Laboratory data

compound & method & monoclinic angle β [°] \\
\hline
RbFeGe3O8 (high sanidine, 298 K) & experiment & 117 \\
Na3Mg4FeSi8O22(OH)2 (magnesio-arfvedsonite, 298 K) & experiment & 104 \\
Ba4LaGe3SbSe13 & experiment & 103 \\
FeH2P3O10 (P21/c setting) & experiment & 113 \\